Laboratory data

Task: give the experimental result for CuI (printed as n_e).
Answer: refractive index 2.34

Q: What refractive index has been measured for Mg0.95Fe0.05SiO3 (at 589 nm, orthopyroxene, middle principal value)?
A: 1.666.

Q: What refractive index has been measured for PbSO4 (Pnma, at 589 nm, anglesite, middle principal value, 293 K)?
A: 1.8832.

Q: What refractive index has been measured for Al6Si2O13 (mullite, average)?
A: 1.64.

Q: What refractive index has been measured for (NH4)3H(SO4)2 (at 589 nm, letovicite, triclinic, middle principal value)?
A: 1.516.

Q: What refractive index has been measured for GaAs (F-43m, at 1500 nm, zincblende)?
A: 3.38.

Task: give the experimental result for Na2Si2O5 (P21/c, at 589 nm, natrosilite, middle principal value).
Answer: refractive index 1.51

Q: What refractive index has been measured for Al2O3 (film, at 633 nm)?
A: 1.658.

Q: What refractive index has been measured for Y3Al5O12 (at 1000 nm, cubic)?
A: 1.83.

Task: give the experimental result for BaMnF4 (at 589 nm, middle principal value).
Answer: refractive index 1.499

Q: What refractive index has been measured for PbO (at 589 nm, litharge, in the basal plane)?
A: 2.655.

Q: What refractive index has been measured for Mn2NaSi3O8(OH) (at 589 nm, serandite, middle principal value)?
A: 1.664.

Q: What refractive index has been measured for Fe2(SO4)3(H2O)9 (at 589 nm, paracoquimbite, along c)?
A: 1.555.

Task: give the experimental result for TlBr0.42I0.58 (at 10000 nm, KRS-5, 298 K).
Answer: refractive index 2.37

Q: What refractive index has been measured for AlPO4(H2O)2 (at 589 nm, metavariscite, small grains, greatest principal value)?
A: 1.585.

Q: What refractive index has been measured for KAl(SO4)2(H2O)11 (C2/c, at 589 nm, kalinite, least principal value)?
A: 1.43.

Task: give the experimental result for Na2B4O7(H2O)10 (at 656 nm, borax, middle principal value).
Answer: refractive index 1.4669

Q: What refractive index has been measured for Mg(OH)2 (P-3m1, at 589 nm, brucite, in the basal plane)?
A: 1.56.

Q: What refractive index has been measured for BeAl2O4 (alexandrite, Cr-doped, along b)?
A: 1.742.

Q: What refractive index has been measured for CdS (at 600 nm, hexagonal, 6mm, in the basal plane)?
A: 2.493.

Task: give the experimental result for Ca6Si3O12(H2O)2 (at 589 nm, greatest principal value).
Answer: refractive index 1.672

Q: What refractive index has been measured for Mn2O3 (Ia-3, at 589 nm, bixbyite, mineral, cubic form stabilised by trace Fe)?
A: 2.45.

Task: give the experimental result for KAlSi3O8 (at 589 nm, adularia, mean over optical directions).
Answer: refractive index 1.523

Task: give the experimental result for GeS (at 589 nm).
Answer: refractive index 3.48

Task: give the experimental result for CeO2 (film, at 550 nm, evaporated, substrate at 50 C).
Answer: refractive index 2.18

Q: What refractive index has been measured for PbO(UO3)(SiO2)(H2O) (at 589 nm, kasolite, least principal value)?
A: 1.89.

Task: give the experimental result for KAlSi3O8 (at 589 nm, sanidine (monoclinic, disordered), greatest principal value).
Answer: refractive index 1.527

Task: give the experimental result for Al2O3 (at 589 nm, corundum, single value listed).
Answer: refractive index 1.77

Q: What refractive index has been measured for Pb2Ca7Si6O14(OH)10(SO4)2 (at 589 nm, roeblingite, least principal value)?
A: 1.64.

Q: What refractive index has been measured for CdS (P63mc, at 3390 nm, wurtzite, along c)?
A: 2.292.

Q: What refractive index has been measured for PbS (at 81.57 nm)?
A: 0.628.

Task: give the experimental result for Cr2O3 (film, at 700 nm).
Answer: refractive index 2.24